formula & method & bond length [Å] \\
\hline
Bi2Te2S (R-3m, tetradymite, for Bi-S) & experiment & 3.05 \\
LaOI (P4/nmm, PbFCl type, four halogens in same layer, for La-I) & experiment & 3.48 \\
Na2SiO3 (Si-O-Si (bridging) oxygen, for Si-O) & experiment & 1.68 \\
CrF2 (four short bonds of 4+2 coordination, for Cr-F) & experiment & 1.98 \\